- Ni3S2 (heazlewoodite): unit cell (experimental) a = 5.73 Å, c = 7.13 Å
- Rb2Mn2(SO4)3 (P213, powder, langbeinite): unit cell (experimental) a = 10.215 Å
- Sc4Co4Ge6 (Zr4Co4Ge7 type): unit cell (experimental) a = 13.215 Å, c = 5.229 Å
- C6N9H3(HCl) (P63/m, graphitic): unit cell (experimental) a = 8.42 Å, c = 6.34 Å
- NaWO3 (cubic perovskite): unit cell (experimental) a = 3.862 Å
- Al0.18In0.82N (P63mc, film, wurtzite): unit cell (experimental) a = 3.48 Å, c = 5.59 Å
- SiO2 (coesite, 298 K): unit cell (experimental) a = 7.17 Å, b = 12.33 Å, c = 7.18 Å
- KBi6.33S10: unit cell (experimental) a = 24.05 Å, b = 19.44 Å, c = 4.1 Å
- Al2Si4O10(OH)2 (pyrophyllite, 2M1 mica): unit cell (experimental) a = 5.14 Å, b = 8.9 Å, c = 18.55 Å
- BaAl12O19 (P63/mmc, hexagonal): unit cell (experimental) a = 5.58 Å, c = 22.67 Å
- Na3PO4(H2O)12 (P-3c1, retains small NaOH excess, up to 0.25 per formula unit): unit cell (experimental) a = 11.89 Å, c = 12.671 Å
- Cd(CN)2 (anti-cuprite type): unit cell (experimental) a = 6.32 Å
- Li (P63/mmc, α (hcp), below -193 °C): unit cell (experimental) a = 3.111 Å
- V5Fe4Si4 (δ, tetragonal): unit cell (experimental) a = 8.88 Å, c = 8.67 Å
- CdI2 (C27 type): unit cell (experimental) a = 4.24 Å, c = 13.67 Å
- Li5Al5Zn8Ge9O36 (spinel-like, cubic primitive): unit cell (experimental) a = 8.189 Å
- FeY4S7 (Y5S7 type): unit cell (experimental) a = 12.614 Å, b = 3.788 Å, c = 11.368 Å
- CaSn(OH)6 (burtite, hexagonal axes): unit cell (experimental) a = 11.49 Å, c = 14.08 Å
- Al2SiO5 (sillimanite): unit cell (experimental) a = 7.486 Å, b = 7.674 Å, c = 5.77 Å
- RhGe1.5S1.5 (skutterudite): unit cell (experimental) a = 8.275 Å
- In3Y (300 K): unit cell (experimental) a = 4.594 Å
- NbC (fcc): unit cell (experimental) a = 4.471 Å
- Ca0.84Sr1.16SiO4 (α'L): unit cell (experimental) a = 20.863 Å, b = 9.5 Å, c = 5.601 Å
- YInAu (P-62m, powder, Fe2P type, sample contained a second phase): unit cell (experimental) a = 7.684 Å, c = 3.909 Å